Measured properties

- Si3N4 (amorphous, film): static permittivity (lab-measured) 6.7
- GaP (from oscillator fit to measured refractive index, extrapolated to zero frequency, 298 K): static permittivity (lab-measured) 11